Experimental results

According to lab measurements, Os (hcp) has a melting point of 3045 °C. In the laboratory, NH4Cl (solid) shows a melting point of 520.1 °C. In the laboratory, CuCl (P63mc, wurtzite, upper limit of beta phase range) shows a melting point of 422 °C. In the laboratory, Pt2Si (congruent) shows a melting point of 1099 °C. According to lab measurements, CrSi (incongruent) has a melting point of 1413 °C. In the laboratory, Ag1.2Sn0.9Sb3S6 (congruent) shows a melting point of 433 °C. According to lab measurements, La2C3 has a melting point of 1425 °C. According to lab measurements, InAs3Se3 (congruent) has a melting point of 800 °C.